Ca9B26O34(OH)24Cl4(H2O)13 (P21, ruitenbergite, from cell) | experimental | density 2.13 g/cm³
Cd (P63/mmc, hcp, 293 K) | experimental | density 8.69 g/cm³
PuO (X-ray density from lattice constant) | experimental | density 13.89 g/cm³
Al2O3 (ceramic, typical bearing ceramic, 293 K) | experimental | density 3.9 g/cm³
CuK2(PO3)4 (Cc) | experimental | density 2.91 g/cm³
NaAlSi3O8 (albite) | experimental | density 2.64 g/cm³
Cu1.8S (cubic, 443 K) | experimental | density 5.6 g/cm³
Ca3Al2Si3O12 (298 K) | experimental | density 3.595 g/cm³
Pb13As18S40 (P21/c, rathite, natural mineral, measured specific gravity) | experimental | density 5.37 g/cm³
KI | experimental | density 3.1 g/cm³
Be3Al2Si6O18 (P6/mcc, beryl, natural emerald, Muzo, Colombia, mean) | experimental | density 2.7 g/cm³
Ga2Br4 | experimental | density 3.471 g/cm³